Laboratory data

YbFeO3 (Pnma, canted, weak ferromagnetism) by measurement -> magnetic order antiferromagnetic
DyBa2Cu4O8 (powder, 2-D Dy ordering) by measurement -> magnetic order antiferromagnetic
Fe0.35NbS2 (zigzag spin order) by measurement -> magnetic order antiferromagnetic
Pd0.97Gd0.03 by measurement -> magnetic order ferromagnetic
UPtAl (P-62m, ZrNiAl type) by measurement -> magnetic order ferromagnetic
CeNi8CuGe4 by measurement -> magnetic order antiferromagnetic
DyMo6S8 (Chevrel phase, rhombohedral) by measurement -> magnetic order antiferromagnetic
UCoGe (orthorhombic) by measurement -> magnetic order ferromagnetic
Er2Co7B3 by measurement -> magnetic order ferrimagnetic
Eu4P2Se by measurement -> magnetic order ferromagnetic
NpOSe by measurement -> magnetic order antiferromagnetic
BaVS3 by measurement -> magnetic order antiferromagnetic
Lu2Co17 (P63/mmc, Th2Ni17 type) by measurement -> magnetic order ferromagnetic
SmNi2As2 by measurement -> magnetic order ferromagnetic
Cd0.2Co0.8Fe2O4 (Fd-3m, spinel) by measurement -> magnetic order ferrimagnetic
LaFeO3 (G-type) by measurement -> magnetic order antiferromagnetic
BaFe12O19 (magnetoplumbite (M-type)) by measurement -> magnetic order ferrimagnetic
Ni0.8Ti0.8Fe0.4O3 (ilmenite) by measurement -> magnetic order ferrimagnetic
CeRhIn5 (tetragonal) by measurement -> magnetic order antiferromagnetic
GdAg2In (Fm-3m, L2_1 (Heusler)) by measurement -> magnetic order antiferromagnetic
MnF2 (spins along c) by measurement -> magnetic order antiferromagnetic
Fe0.68Co0.32 by measurement -> magnetic order ferromagnetic
VF2 (P42/mnm, tetragonal, helical, propagation along c) by measurement -> magnetic order antiferromagnetic
EuSe (film, zero field, metamagnet, epitaxial layer, 1.7 K) by measurement -> magnetic order antiferromagnetic